Laboratory data

formula, source, diffusion prefactor D0 [cm²/s]
Ge (for Sn), measured, 150
"KCl (doped with 61 ppm Sr2+, for K, 799 to 948 K)", measured, 1.84e-05
"K (polycrystal, for Rb, 273 to 333 K)", measured, 0.09
"Au (for Ge, 1010 to 1287 K)", measured, 0.073
"Ge (for Ge, 1023 to 1193 K)", measured, 87
"Si (low dopant concentration, for Bi)", measured, 1030
"Cr (for Cr, 1073 to 2090 K)", measured, 1280
"Pb (dilute, for Au)", measured, 0.0041
"Co (chemical diffusion, 0-15.2 at% Cr, for Cr, 1273 to 1573 K)", measured, 0.084
"Al2O3 (oxygen pressure 0.02 atm, for O, 1773 to 2053 K)", measured, 1900
"V (below 600 K, for H)", measured, 0.00031
"Mg2SiO4 (both buffers together, for Mg, along [001], 1373 to 1723 K)", measured, 1.388
"BeO (lattice diffusion, for O)", measured, 2.7e-05
"InSb (for Zn, 663 to 785 K)", measured, 1.4e-07
"K (Im-3m, bcc, for Na, 273.15 to 335.15 K)", measured, 0.058
"Cu (polycrystal, for Eu, 1023 to 1243 K)", measured, 1.17e-07
"Fe2SiO4 (olivine, M1 site, high-temperature region, for Mg, 1398 to 1473 K)", measured, 0.029
"Zr (polycrystal, β, for Fe, 1163 to 1373 K)", measured, 0.04
"TiO2 (P42/mnm, rutile, in air, for Ti, along c)", measured, 0.046
"Cu0.785Ni0.215 (polycrystal, for Ni, 1133 to 1343 K)", measured, 0.063
"Tl (α, for Tl, in the basal plane, 408 to 503 K)", measured, 0.4
"In (for Tl, 323 to 428 K)", measured, 0.049
"PbS (1e+18 carriers per cm³, p-type, for Ni)", measured, 17.8
"Fe0.247Ni0.753 (polycrystal, for W)", measured, 10.69
"Na (polycrystal, for Na, 273 to 371 K)", measured, 0.145
"Fe (Fm-3m, γ, fcc, for Cr)", measured, 4.08
"Fe0.764Al0.236 (polycrystal, for Fe)", measured, 27
"CaAl2Si2O8 (anorthite, 18O tracer, for O)", measured, 1.4e-07
"Sn (for Cd, along [001], 460 to 500 K)", measured, 220
"Ta (for H, 273 to 673 K)", measured, 0.00044
"Fe (Im-3m, α, for H)", measured, 0.0011
"Nb (bcc, tritium, high-temperature Arrhenius regime, for T)", measured, 0.00045